composition	formation enthalpy (measured) [kcal/mol]
Na4P2O7 (298 K)	-760.8
La2(CN2)3 (298 K)	-229
H6K3Al5(PO4)8(H2O)18 (K-taranakite)	-4520.5
Na2UO4 (β, 298 K)	-450.2